Measured properties

[measured] DySb (Fm-3m, NaCl type): unit cell = a = 6.15 Å
[measured] As (hexagonal): unit cell = a = 3.76 Å, c = 10.55 Å
[measured] K3(H3O)(UO2)4(SeO4)6(H2O)9: unit cell = a = 12 Å, b = 13.61 Å, c = 13.75 Å
[measured] Fe2.4Ti0.6O4 (Fd-3m, titanomagnetite, spinel): unit cell = a = 8.48 Å